Laboratory data

composition, source, superconducting temperature [K]
HgBa2Ca2Cu3O8 (tetragonal 1223), lab-measured, 133
HfNbTaTiZr (bcc), lab-measured, 6
"FeSe (monolayer, zero resistance, single layer on SrTiO3(001), FeTe capped)", lab-measured, 23.5
"Nb3Sn (polycrystal, A15, midpoint, about 1-2 at.% Cu, slightly Sn-poor)", lab-measured, 17.9
"AuZr3 (Pm-3n, A15 (Cr3Si type))", lab-measured, 0.92
Bi2Sr2CaCu2O8 (2:2:1:2), lab-measured, 90
"Pt3Y7 (P63mc, D10_2)", lab-measured, 0.82
LuRu2 (Laves), lab-measured, 0.9
"Al5Nb24Ti35V5Zr31 (Im-3m, bcc)", lab-measured, 5.45
"V3Ga (Pm-3n, A15, after long ordering anneal at 560 C, order parameter 0.98)", lab-measured, 15.3
Nb3Ag, lab-measured, 8.28
"Nb3Ga (Pm-3n, A15)", lab-measured, 20.3
"MgB2 (polycrystal, pellets, residual resistivity ratio about 4)", lab-measured, 39
"Bi2Sr2CaCu2O8 (Bi2212, oxygen content 8+y)", lab-measured, 80
"CePt3Si (P4mm, tetragonal, bulk phase; approximate; trace phase at 0.75 K)", lab-measured, 0.45
"Nb3Ge (Pm-3n, film, A15, non-equilibrium film)", lab-measured, 23
"Sr2CuO2F2 (excess fluorine, F2+delta)", lab-measured, 46
"Y0.9Gd0.1Ba2Cu3O7 (polycrystal, onset, unirradiated; oxygen content nominal)", lab-measured, 90.9
La1.59Na0.41CuO4 (resistive midpoint), lab-measured, 18
"NbO (Pm-3m, NbO type)", lab-measured, 1.25
Sc0.9Y0.1Ni2B2C, lab-measured, 15.1
"Pb (zero magnetic field, EPT-76 scale)", lab-measured, 7.1999
B2OsY (B2LuRu type), lab-measured, 2.22
"YBa2Cu3O7 (ceramic, onset, mean of 7 samples, 138Ba-enriched)", lab-measured, 94.51